Values from experiment

| formula | magnetic order, experimental |
|---|---|
| KMnCl3(H2O)2 | antiferromagnetic |
| Ce3Pd20Si6 (Fm-3m, Cr23C6 type) | antiferromagnetic |
| CaCu3Ti4O12 (A-site-ordered quadruple perovskite, G-type) | antiferromagnetic |
| Np2C3 (I-43d, Pu2C3 type) | ferromagnetic |
| LaFeO3 (orthorhombic perovskite, canted G-type) | antiferromagnetic |
| GdBa2Cu3O6.9 (powder, Gd moments, antiferromagnetic coupling along c) | antiferromagnetic |
| Mn3Sn (P63/mmc, hexagonal, helical below 270 K) | antiferromagnetic |
| Co2MnSn (Heusler) | ferromagnetic |